Values from experiment

- MgHf(WO4)3 (for Mg): activation energy of ionic conduction (experimental) 0.84 eV
- Li7P3S11 (crystalline, synthesised in DME, for Li): activation energy of ionic conduction (experimental) 0.395 eV
- SiO2 (amorphous, film, from ion drift mobility, thermal oxide, for K): activation energy of ionic conduction (experimental) 1.04 eV
- SiO2 (amorphous, ions diffused into fused silica, for K): activation energy of ionic conduction (experimental) 1.39 eV
- PbBr2 (from sigma T fit, 333 to 413 K): activation energy of ionic conduction (experimental) 0.36 eV
- Sr0.95Eu0.05Bi2Ta2O9 (ceramic, intrinsic region, for O, 573 to 973 K): activation energy of ionic conduction (experimental) 0.96 eV
- NaF (intrinsic, anion vacancies, for F): activation energy of ionic conduction (experimental) 2.82 eV
- Ce0.8Sm0.2O1.9 (Fm-3m, ceramic, fluorite, bulk conductivity, high-temperature regime with disordered vacancies, for O, 773 to 1073 K): activation energy of ionic conduction (experimental) 0.42 eV
- Ca0.15Zr0.85O1.85 (Fm-3m, cubic fluorite, approximate typical value for stabilised zirconia, for O): activation energy of ionic conduction (experimental) 1.3 eV
- Rb4Cu16I7Cl13 (approximate value, for Cu): activation energy of ionic conduction (experimental) 0.09 eV
- KF (from fit of sigma, not sigma T, 973 to 1119 K): activation energy of ionic conduction (experimental) 2.35 eV
- Cu2Se (superionic, for Cu): activation energy of ionic conduction (experimental) 0.15 eV